Laboratory data

Researchers measured Tl and found that its Grüneisen parameter is 2.25.
Researchers measured PbTe (Fm-3m, rocksalt, temperature-independent value) and found that its Grüneisen parameter is 2.03.
When Mg is measured, the Grüneisen parameter is 1.42.
Researchers measured KCl (high-temperature plateau, approximate, not corrected to fixed volume) and found that its Grüneisen parameter is 1.46.
Researchers measured MnO (300 K) and found that its Grüneisen parameter is 1.51.
Researchers measured Sb (from cV/beta extrapolated to 0 K) and found that its Grüneisen parameter is 0.92.
Researchers measured Na (Im-3m, bcc) and found that its Grüneisen parameter is 1.25.
When W (Im-3m, bcc) is measured, the Grüneisen parameter is 1.62.
When Au (high-temperature harmonic limit, corrected to fixed volume) is measured, the Grüneisen parameter is 2.91.
Researchers measured Rb (derived from expansion, compressibility and heat capacity) and found that its Grüneisen parameter is 1.48.
When CaMg(CO3)2 (thermodynamic, with Hill average bulk modulus, 298 K) is measured, the Grüneisen parameter is 1.087.
Researchers measured NaCl (550 K) and found that its Grüneisen parameter is 1.6851.